Measured properties

formula, source, unit cell
(UO2)2(SiO4)(H2O)2 (soddyite), experimental, "a = 8.334 Å, b = 11.212 Å, c = 18.668 Å"
"Fe4N (cubic, Fe4N type, 5.69% N)", experimental, a = 3.788 Å
"(NH4)2SeCl6 (Fm-3m, K2PtCl6 type)", experimental, a = 9.94 Å
PuS2 (monoclinic), experimental, "a = 7.962 Å, b = 3.981 Å, c = 7.962 Å"
Ba(Ni0.5Nb0.5)O3 (perovskite), experimental, a = 4.1 Å
"Tb (α, 298 K)", experimental, "a = 3.606 Å, c = 5.697 Å"
"Ti41Mn44V15 (P63/mmc, C14 Laves)", experimental, c = 8.01 Å
Bi2WO6 (russellite), experimental, a = 5.42 Å
CaB3O3(OH)5(H2O)4 (inyoite), experimental, "a = 10.63 Å, b = 12.06 Å, c = 8.4 Å"
"K0.26WO3 (P63, hexagonal tungsten bronze)", experimental, "a = 7.389 Å, c = 7.508 Å"
MoNi3 (D0a), experimental, "a = 5.064 Å, b = 4.223 Å, c = 4.449 Å"
"NaAl3(SO4)2(OH)6 (R3m, natroalunite, 298 K)", experimental, "a = 6.974 Å, c = 16.69 Å"
"MgFe2O4 (Fd-3m, partly inverse spinel, inversion parameter 0.45)", experimental, a = 8.389 Å
Al3Zr (I4/mmm), experimental, "a = 3.999 Å, c = 17.283 Å"
"K0.179Na0.37Ca0.451Al1.451Si2.549O8 (triclinic feldspar, K-exchanged natural plagioclase)", experimental, "a = 8.23 Å, b = 12.896 Å, c = 7.123 Å"
"HoH3 (fcc, high-pressure phase, extrapolated to ambient pressure)", experimental, a = 5.25 Å
BaCl2(H2O)2, experimental, "a = 6.69 Å, b = 10.85 Å, c = 7.15 Å"
"Ca0.65Mg1.25Mn0.03Fe1.07Al2.00(SiO4)3 (Ia-3d, powder, garnet, natural crystal, microprobe composition)", experimental, a = 11.558 Å
"NaFe3Al6(OH)4B3O9(Si6O18) (R3m, schorl)", experimental, c = 7.15 Å
"CaAl2Si4O12(H2O)6 (R-3m, chabazite)", experimental, "a = 13.78 Å, c = 14.97 Å"
Ir2P (cubic), experimental, a = 5.546 Å
"NaHS (Fm-3m, B1, high-temperature phase above 85 C)", experimental, a = 6.06 Å
"KBH4 (F-43m, cubic)", experimental, a = 6.729 Å
"Co0.1Mg0.9Ga2O4 (Fd-3m, spinel)", experimental, a = 8.3 Å